- NH4H2PO4 (at 546 nm, tetragonal (-42m), r63, unclamped): Pockels coefficient (measured) -8.5 pm/V
- CdS (at 10600 nm, hexagonal 6mm, r13, unclamped, relative sign not shown): Pockels coefficient (measured) 2.45 pm/V
- HgS (at 633 nm, trigonal (32), r11, clamped): Pockels coefficient (measured) 3.1 pm/V
- Ba0.5Sr0.5Nb2O6 (at 632.8 nm, effective (ne/no)^3 r33 - r13, at 15 MHz): Pockels coefficient (measured) 90 pm/V
- ZnS (hexagonal 6mm, r13): Pockels coefficient (measured) 0.9 pm/V
- GaAs (at 1020 nm, r41, clamped): Pockels coefficient (measured) 1.2 pm/V
- SiO2 (at 600 nm, quartz, r41): Pockels coefficient (measured) -0.2 pm/V
- LiNbO3 (rhombohedral, 3m, r33, clamped): Pockels coefficient (measured) 30.8 pm/V
- Sr0.6Ba0.4Nb2O6 (at 633 nm, r33, unclamped, absolute value): Pockels coefficient (measured) 237 pm/V
- ZnTe (at 690 nm, r41, unclamped): Pockels coefficient (measured) 3.97 pm/V
- ZnO (P63mc, at 632.8 nm, wurtzite, r13): Pockels coefficient (measured) 1.4 pm/V
- LiNbO3 (at 633 nm, r13, clamped and unclamped equal, absolute value, congruent, 1 mol% ZrO2): Pockels coefficient (measured) 8 pm/V
- LiTaO3 (at 633 nm, trigonal 3m, r51, clamped (high frequency)): Pockels coefficient (measured) 20 pm/V
- Ba2NaNb5O15 (at 633 nm, r42, clamped (high frequency)): Pockels coefficient (measured) 75 pm/V
- KH2PO4 (r63, clamped, sign not determined): Pockels coefficient (measured) 8.8 pm/V
- Cd0.88Mn0.12Te (at 800 nm, r41, low frequency (MHz), p-type, reduced by free-carrier screening, 298 K): Pockels coefficient (measured) 2.8 pm/V